Reported measurements

## Cu0.986Sn0.014 (polycrystal, 87% cold drawn, 298 K)
Lab-measured results
Young's modulus: 135.3 GPa

## AlN (ceramic, hot pressed, nearly 100% dense)
Lab-measured results
Young's modulus: 315 GPa

## SrY2O4 (Pnma, polycrystal, 98.8% dense, 298 K)
Lab-measured results
Young's modulus: 162 GPa

## Mo (Im-3m, bcc, 1273 K)
Lab-measured results
Young's modulus: 269 GPa

## SiC (ceramic, hot-pressed with alumina additive, porosity below 2%)
Lab-measured results
Young's modulus: 410 GPa

## Nb (isotropic aggregate, 293 K)
Lab-measured results
Young's modulus: 105 GPa

## PbSiO3 (amorphous)
Lab-measured results
Young's modulus: 44.08 GPa

## Be (P63/mmc, polycrystal, hcp, vacuum hot-pressed powder, isotropic, 298 K)
Lab-measured results
Young's modulus: 305 GPa

## Zr (polycrystal, hard drawn)
Lab-measured results
Young's modulus: 99.9 GPa

## Rh
Lab-measured results
Young's modulus: 370 GPa

## Sm (polycrystal, 300 K)
Lab-measured results
Young's modulus: 49.8 GPa

## Au
Lab-measured results
Young's modulus: 79.63 GPa